Lu2Fe17 by measurement -> magnetic order ferromagnetic
SmCrO3 (Cr sublattice, with weak ferromagnetism) by measurement -> magnetic order antiferromagnetic
Sr2FeMoO6 (body-centered tetragonal double perovskite) by measurement -> magnetic order ferrimagnetic
Co2TiO4 (spinel) by measurement -> magnetic order ferrimagnetic
Ba2Mg2Fe12O22 (Y-type hexagonal ferrite) by measurement -> magnetic order ferrimagnetic
Bi0.7Pb0.3Fe0.7Ti0.3O3 (G-type) by measurement -> magnetic order antiferromagnetic
MnS2 (type III) by measurement -> magnetic order antiferromagnetic
Co78P22 (amorphous) by measurement -> magnetic order ferromagnetic
UPd2Al3 (hexagonal, coexists with superconductivity) by measurement -> magnetic order antiferromagnetic
LuFeO3 (Pnma, orthorhombic perovskite, G-type) by measurement -> magnetic order antiferromagnetic
CuCrS2 (rhombohedral) by measurement -> magnetic order antiferromagnetic
UPd2Al3 (hP6, coexists with superconductivity) by measurement -> magnetic order antiferromagnetic